Measured properties

[experimental] NaF (villiaumite): density = 2.78 g/cm³
[experimental] NbN: density = 8.43 g/cm³
[experimental] Pb (293 K): density = 11.36 g/cm³
[experimental] KAlSi3O8 (microcline): density = 2.569 g/cm³
[experimental] Na4ZrSi6O15(OH)2(H2O) (Pnc2, terskite, calculated from X-ray cell): density = 2.74 g/cm³
[experimental] SmSI (R-3m, rhombohedral): density = 5.25 g/cm³
[experimental] Zn (hexagonal close-packed): density = 7.14 g/cm³
[experimental] Pt0.892Rh0.108: density = 20.55 g/cm³
[experimental] Al2O3: density = 3.8 g/cm³
[experimental] SnO2 (cassiterite, given as specific gravity): density = 7 g/cm³
[experimental] MnFe2O4 (jacobsite): density = 4.95 g/cm³
[experimental] PbS (Fm-3m, galena, specific gravity of mineral): density = 7.5 g/cm³
[experimental] ZnS (sphalerite, specific gravity of mineral, rounded): density = 4 g/cm³
[experimental] K2(UO2)2(PO4)2(H2O)6 (P4/nmm, meta-ankoleite, calculated from unit cell): density = 3.54 g/cm³
[experimental] Na2SO4(H2O)10 (mirabilite): density = 1.5 g/cm³
[experimental] TiO2 (Pbca, brookite): density = 4.1 g/cm³